Experimental results

According to lab measurements, SmCo4B (K1, 298 K) has a magnetic anisotropy constant of 21 MJ/m³.